Values from experiment

compound & method & optical gap [eV] \\
\hline
Rb3Ta2AsS11 (Cc, powder, electronic absorption spectroscopy) & experiment & 2.21 \\
HfSe2 (P-3m1, CdI2 type, indirect, optical absorption) & experiment & 1.13 \\
BN (amorphous, film, direct allowed fit, (alpha h nu)^2 plot; near-stoichiometric CVD film, optical absorption edge extrapolation) & experiment & 5.9 \\
Pb(Mg0.3333Nb0.6667)0.76Ti0.24O3 (rhombohedral, position of reflectance trough matching the transmission edge, reflectance and transmission spectra, 303 K) & experiment & 3.15 \\
ZnO (powder, hydrothermally grown, diffuse reflectance Tauc plot) & experiment & 3.27 \\
ZnO (film, doped with 1% Al) & experiment & 3.32 \\
Si136 (type II clathrate, almost Na-free, trace residual Na) & experiment & 1.9 \\
Mg0.38Zn0.62O (P63mc, film, wurtzite, direct, film on quartz, transmission, 298 K) & experiment & 4.1 \\
EuSe (Fm-3m, 4f-5d absorption edge, optical absorption) & experiment & 1.78 \\
PtS (direct, 300 K) & experiment & 0.8 \\
Zn0.99Ni0.01O (P63mc, powder, wurtzite, direct, calcined at 1100 C, UV absorption) & experiment & 2.85 \\
Cs2SnI2Cl2 (I4/mmm, powder, diffuse reflectance) & experiment & 2.62 \\
Ta2O5 (direct edge, optical absorption, 298 K) & experiment & 4.2 \\
Ba2Si5N8 (approximate) & experiment & 3.98 \\
ZnSe (F-43m, zincblende, approximate value, 298 K) & experiment & 2.6 \\
InAs (approximate value, 298 K) & experiment & 0.33 \\